Measured properties

[lab-measured] Au (Drude plasma energy): plasma energy = 9.1 eV
[lab-measured] Ta: plasma energy = 6.2 eV
[lab-measured] K (from optical plasma edge, core polarisation neglected): plasma energy = 3.9 eV
[lab-measured] WSi2 (in the basal plane): plasma energy = 1.7 eV
[lab-measured] Cu (Drude fit to measured dielectric function): plasma energy = 8.9 eV
[lab-measured] Au: plasma energy = 8.8 eV
[lab-measured] Cu (300 K): plasma energy = 8.4 eV
[lab-measured] KHgC4 (stage 1, in the basal plane): plasma energy = 5.1 eV